Q: What bond length has been measured for Cd2Bi2O4Br2 (for Cd-Br)?
A: 3.4 Å.

Q: What bond length has been measured for Na3BN2 (P21/c, powder, β-Li3BN2 type, for B-N)?
A: 1.3 Å.

Q: What bond length has been measured for CdGeP2 (I-42d, chalcopyrite, for Cd-P)?
A: 2.5 Å.

Q: What bond length has been measured for SbOCl (P21/c, monoclinic, shortest of several, for Sb-O)?
A: 2 Å.

Q: What bond length has been measured for Pd85Si15 (amorphous, glass, 14.5 at% Si, for Pd-Pd)?
A: 2.8 Å.

Q: What bond length has been measured for XeO3 (P212121, second of three distinct Xe-O bonds, for Xe-O)?
A: 1.8 Å.

Q: What bond length has been measured for YBa2Cu3O6.91 (Pmmm, orthorhombic, Cu(2)-O(3), in CuO2 sheet along a, for Cu-O)?
A: 1.9 Å.

Q: What bond length has been measured for Zn(NH2)2 (tetrahedral metal coordination, for Zn-N)?
A: 2 Å.

Q: What bond length has been measured for LiBH4 (Pnma, orthorhombic Pnma, shortest Li-B contact, for Li-B, 225 K)?
A: 2.4 Å.

Q: What bond length has been measured for La2CuO4 (orthorhombic, shortest La-O, O(2) site, for La-O)?
A: 2.3 Å.

Task: give the experimental result for Al2SiO5 (P-1, kyanite, average over second Al site, for Al-O).
Answer: bond length 1.9 Å

Q: What bond length has been measured for BaTiF6 (R-3m, BaSiF6 type, for Ti-F)?
A: 1.9 Å.